| compound | bulk modulus [GPa], measured |
|---|---|
| LiIO3 (P63) | 33.5 |
| Ti (P63/mmc, hcp, isothermal, 298 K) | 106.3 |
| GdH3 (hexagonal (hcp metal sublattice), pressure derivative fixed at 4) | 80 |
| Ag0.9693Mg0.0307 (298 K) | 99.8 |